Reported measurements

[measured] SiO2 (amorphous, film, deposited or sputtered film): breakdown field = 10000 kV/cm
[measured] CaTiO3 (50 Hz AC, maximum value, 293 K): breakdown field = 140 kV/cm
[measured] Bi0.5Na0.5TiO3 (film, at 1 kHz, sol-gel film about 1200 nm thick, 298 K): breakdown field = 1236 kV/cm
[measured] BeO (typical substrate material): breakdown field = 100 kV/cm
[measured] Pb(Zr0.52Ti0.48)0.98Fe0.02O3 (film, perovskite, 2% Fe acceptor-doped sol-gel film, 0.46 um thick, some embedded porosity): breakdown field = 400 kV/cm
[measured] Ca0.9Bi0.1Ti0.9Sc0.1O3 (ceramic): breakdown field = 270 kV/cm
[measured] Ca0.5Sr0.5Ti0.85Zr0.15O3 (ceramic, oxygen treated): breakdown field = 440 kV/cm
[measured] Bi0.5975Sr0.105Ba0.2975Fe0.7025Ti0.2975O3 (ceramic, prepared without viscous polymer process): breakdown field = 180 kV/cm
[measured] GaAs (resistivity 1e7 ohm cm): breakdown field = 350 kV/cm
[measured] BN (amorphous, film, 80-180 nm film deposited at 800 C, probably too low from Joule heating, 298 K): breakdown field = 6000 kV/cm
[measured] Pb0.92La0.08Zr0.52Ti0.48O3 (film, PLZT 8/52/48, about 3 um thick polycrystalline film on LaNiO3/Ni): breakdown field = 1600 kV/cm
[measured] AlN (manufacturer's data): breakdown field = 200 kV/cm
[measured] Pb0.94(Li0.5Al0.5)0.06ZrO3 (film, perovskite, about 300 nm thick film, Weibull characteristic value): breakdown field = 3888 kV/cm
[measured] Si (Fd-3m, diamond, undoped, 300 K): breakdown field = 300 kV/cm
[measured] Bi0.5Na0.5Ti0.97Mn0.03O3 (film, perovskite, sol-gel film on LaNiO3/Si): breakdown field = 2098 kV/cm
[measured] Si (high resistivity, >2 kohm cm): breakdown field = 300 kV/cm
[measured] Pb0.88Ca0.12ZrO3 (film, pyrochlore, nanocrystalline film annealed at 550 C): breakdown field = 4993 kV/cm
[measured] InP (field at ionization coefficient 1e4 cm-1, 300 K): breakdown field = 480 kV/cm
[measured] CdTiO3 (50 Hz AC, maximum value, 293 K): breakdown field = 150 kV/cm
[measured] (Ba0.7Sr0.3)0.995Nd0.005TiO3 (ceramic, 91-98% dense, from P-E loops at 10 Hz, 298 K): breakdown field = 70.6 kV/cm
[measured] Ba(Zr0.2Ti0.2Sn0.2Hf0.2Nb0.2)O3 (perovskite): breakdown field = 290 kV/cm
[measured] CaTiO3 (ceramic, conventionally sintered): breakdown field = 193 kV/cm
[measured] Ba0.4Sr0.6TiO3 (ceramic, approximate): breakdown field = 150 kV/cm
[measured] (Ca0.5Sr0.5)0.99Mg0.01TiO3 (ceramic): breakdown field = 460 kV/cm